Experiments find that KCa4Si8O20F(H2O)8 (P4/mnc, fluorapophyllite) has a unit cell of a = 8.969 Å, c = 15.706 Å.

Experiment gives NiAs2 (orthorhombic, polymorph with a = 4.790 A) a unit cell of c = 3.537 Å.

Experiment gives YbSe1.5 (Fm-3m, film, rock salt) a unit cell of a = 5.65 Å.

Experiment gives K6Cu2B4P8O28(OH)6 (monoclinic) a unit cell of a = 9.618 Å, b = 17.55 Å, c = 9.42 Å.

Experiments find that Nd2PbSe4 (β, tetragonal) has a unit cell of a = 8.21 Å, c = 11.2 Å.

Experiments find that KBe2BO3F2 (R32) has a unit cell of a = 4.427 Å, c = 18.744 Å.

Experiments find that HgO2 (β) has a unit cell of a = 6.08 Å, b = 6.01 Å, c = 4.8 Å.

Experiments find that Ti0.258Ni0.242Al0.500 (298 K) has a unit cell of a = 11.9 Å.

Experiments find that KPtCl3(NH3)(H2O) has a unit cell of a = 4.572 Å, b = 21.025 Å, c = 8.125 Å.

Experiment gives Tm2S3 (δ) a unit cell of a = 17.363 Å, b = 3.96 Å, c = 10.039 Å.

Experiment gives ZrH1.5 (δ, face-centered cubic, phase range ZrH1.44 to ZrH1.56, 298 K) a unit cell of a = 4.78 Å.

Experiments find that NbC (cubic) has a unit cell of a = 4.471 Å.

Experiment gives Bi2InNbO7 (Fd-3m, cubic pyrochlore, nominal composition) a unit cell of a = 10.792 Å.

Experiment gives AgCd (bcc-type, more or less ordered) a unit cell of a = 3.32 Å.

Experiment gives Li4Sr3Nb6O20 (I4/mmm, Ruddlesden-Popper type) a unit cell of a = 3.953 Å, c = 26.041 Å.

Experiments find that Hg2AlF5(H2O)2 (I4cm) has a unit cell of a = 9.353 Å, c = 7.241 Å.

Experiment gives CeB6 (Pm-3m, D2_1 (CaB6 type)) a unit cell of a = 4.13 Å.

Experiment gives Co1.4Mo6Se8 (R-3, rhombohedral, hexagonal axes) a unit cell of a = 9.69 Å, c = 11.1 Å.

Experiments find that LaAl2 (Fd-3m, MgCu2 type) has a unit cell of a = 8.13 Å.

Experiments find that Ca3Fe2(SiO4)3 (Ia-3d, andradite) has a unit cell of a = 12.059 Å.

Experiments find that BaAl1.5ErSi2.5O1.5N5.5 (hexagonal) has a unit cell of a = 6.103 Å, c = 9.943 Å.

Experiment gives CaFe2O4 (CaFe2O4 type) a unit cell of a = 9.23 Å, b = 10.705 Å, c = 3.024 Å.

Experiment gives UO3 (P-3m1, α) a unit cell of a = 3.95 Å, c = 4.157 Å.

Experiment gives CdSnP2 (I-42d, chalcopyrite, 298 K) a unit cell of a = 5.9 Å, c = 11.518 Å.

Experiment gives Bi2Sr2.33Ca0.67Cu2O8 (subcell of incommensurate superstructure, oxygen content 8+delta) a unit cell of a = 5.399 Å, b = 5.414 Å, c = 30.904 Å.

Experiment gives Mg3Si4O10(OH)2 (talc) a unit cell of c = 9.469 Å.

Experiments find that AgGaGe5Se12 (orthorhombic) has a unit cell of c = 7.136 Å.

Experiment gives BaFe1.95Cr0.05As2 (I4/mmm, powder, ThCr2Si2 type, tetragonal, 298 K) a unit cell of a = 3.962 Å, c = 13.076 Å.

Experiments find that PuC2 (I4/mmm, CaC2 type) has a unit cell of a = 3.63 Å, c = 6.094 Å.

Experiments find that UO2(OH)2 (γ) has a unit cell of a = 5.56 Å, b = 5.522 Å, c = 6.416 Å.

Experiments find that CsPF6 (Fm-3m, cubic) has a unit cell of a = 8.228 Å.

Experiments find that RbBO2 (293 K) has a unit cell of a = 13.157 Å, c = 7.743 Å.